Reported measurements

Experiments find that Ca3SiO5 (M Ib (monoclinic), stabilised with 0.9% Al2O3, 0.5% Fe2O3, 0.6% MgO; orthohexagonal pseudo-cell) has a unit cell of a = 12.254 Å, b = 7.054 Å, c = 24.982 Å. Experiment gives Li3GaP2 (fluorite type) a unit cell of a = 11.76 Å. Experiments find that Sn has a unit cell of a = 5.817 Å, c = 3.173 Å. Experiment gives Mn2B (I4/mcm, CuAl2 type (C16)) a unit cell of a = 5.15 Å, c = 4.21 Å. Experiment gives Cs2DyCl5 (powder, Cs2DyCl5 type) a unit cell of a = 15.233 Å, b = 9.549 Å, c = 7.497 Å. Experiments find that SrTiO3 (film, laser-ablated strained film on (100) MgO, as-deposited) has a unit cell of a = 3.894 Å, b = 3.896 Å, c = 3.909 Å. Experiment gives Al3Nb (tetragonal) a unit cell of a = 3.848 Å, c = 8.615 Å. Experiment gives EuCo2Ga3 (superstructure to BaZn5 type) a unit cell of a = 10.126 Å, b = 7.691 Å, c = 5.191 Å. Experiments find that K3Ga3As4 (orthorhombic) has a unit cell of a = 6.597 Å, b = 14.792 Å, c = 10.589 Å. Experiments find that CoSb2O6 (trirutile) has a unit cell of a = 4.64 Å, c = 9.25 Å. Experiment gives ZrO2 (deformed CaF2 type (C1), distorted fluorite cell) a unit cell of a = 5.08 Å. Experiment gives Lu (P63/mmc, A3 (hP2), 293 K) a unit cell of a = 3.504 Å, c = 5.55 Å. Experiment gives ErNiO3 (monoclinic) a unit cell of a = 5.161 Å, b = 5.511 Å, c = 7.399 Å. Experiments find that ScCr6Ge6 (HfFe6Ge6 type) has a unit cell of a = 5.102 Å, c = 8.229 Å. Experiments find that Tl2Ba2CaCu2O8 (Bi2212 type) has a unit cell of a = 3.86 Å, c = 29.39 Å. Experiment gives CsNiFeF6 (cubic) a unit cell of a = 10.35 Å. Experiment gives Cu2GeS3 a unit cell of a = 6.433 Å, b = 11.3 Å, c = 7.533 Å. Experiments find that Mo3Tc (Pm-3n, A15) has a unit cell of a = 4.934 Å. Experiment gives U2N2Sb (I4/mmm, (Na,Bi)2O2Cl type) a unit cell of a = 3.894 Å, c = 12.337 Å. Experiments find that Na2SO3 (P-3) has a unit cell of a = 5.441 Å, c = 6.133 Å. Experiment gives Na0.75Fe2(Si3.25Fe0.75O10)(OH)2 (powder, approximate value, hydrothermally synthesized) a unit cell of b = 9.25 Å. Experiment gives Ni12P5 (powder, LT, Ni12P5 type) a unit cell of c = 5.069 Å. Experiments find that V42Fe8.3Ti28Cr21.7 (Im-3m, bcc) has a unit cell of a = 3.04 Å. Experiment gives Fe2O3 (R-3c, α, corundum, 298 K) a unit cell of a = 5.035 Å. Experiments find that Ni3Si (β3, monoclinic) has a unit cell of a = 7.04 Å, b = 6.26 Å, c = 5.08 Å. Experiment gives SbI3 (R-3, BiI3 type) a unit cell of a = 7.466 Å. Experiment gives KSi (P-43n) a unit cell of a = 12.62 Å. Experiment gives CsBr (cP2) a unit cell of a = 4.29 Å. Experiments find that VB2 (hexagonal) has a unit cell of c = 3.057 Å. Experiments find that Ca5(SiO4)2(SO4) (ternesite, setting with c < a < b) has a unit cell of a = 10.183 Å. Experiments find that Hf5Ga1.51Sb1.49 (tetragonal) has a unit cell of a = 10.85 Å, c = 5.502 Å. Experiments find that DyNi4B (P6/mmm, 298 K) has a unit cell of a = 5 Å, c = 6.966 Å.